[experimental] Na1.87Mg1.18Si4.94O12 (garnet, 298 K): shear modulus = 115 GPa
[experimental] V2AlC (P63/mmc): shear modulus = 116 GPa
[experimental] Al: shear modulus = 28.6 GPa
[experimental] Gd (polycrystal, 300 K): shear modulus = 23.3 GPa
[experimental] Au (along [111]): shear modulus = 17.6 GPa
[experimental] Y2O3 (ceramic): shear modulus = 65.9 GPa
[experimental] BaTiO3 (ceramic, poled, Y55 at constant field, 298 K): shear modulus = 44.2 GPa
[experimental] Pd (673 K): shear modulus = 46 GPa
[experimental] Mg2SiO4 (olivine): shear modulus = 80 GPa
[experimental] W (bcc): shear modulus = 160.6 GPa
[experimental] SiO2 (amorphous, fused quartz, 293 K): shear modulus = 31 GPa
[experimental] BN (polycrystal, cubic, 298 K): shear modulus = 405 GPa